Experimental results

[measured] FeO(OH) (γ (lepidocrocite)): magnetic order = antiferromagnetic
[measured] Ni2.15Mn0.70Cr0.15Ga (polycrystal, L1_0 martensite): magnetic order = ferromagnetic
[measured] Cr3As2: magnetic order = ferrimagnetic
[measured] NiFe2O4 (Fd-3m, spinel): magnetic order = ferrimagnetic
[measured] EuZn2As2 (polycrystal): magnetic order = antiferromagnetic
[measured] La0.7Ca0.3MnO3 (film, 77 K): magnetic order = ferromagnetic
[measured] La2MnNiO6 (ordered perovskite): magnetic order = ferromagnetic
[measured] La2CuO4.01 (orthorhombic): magnetic order = antiferromagnetic
[measured] Cu50Mn25Al21Ga4 (polycrystal, melt-spun ribbon): magnetic order = ferromagnetic
[measured] MnBi (P63/mmc, NiAs type): magnetic order = ferromagnetic
[measured] La1.875Ba0.125CuO4 (low-temperature tetragonal (LTT), non-superconducting): magnetic order = antiferromagnetic
[measured] Pr0.8Sr0.2MnO3 (polycrystal, coexisting metallic and insulating ferromagnetic phases, 4.2 K): magnetic order = ferromagnetic